Experimental results

## Pb3O4 (298.15 K)
Experimental results
standard entropy: 211.3 J/(mol K)

## Rb (298 K)
Experimental results
standard entropy: 76.73 J/(mol K)

## TiO (s-A (low-temperature), 298 K)
Experimental results
standard entropy: 34.27 J/(mol K)

## Li2TiO3 (298.15 K)
Experimental results
standard entropy: 91.8 J/(mol K)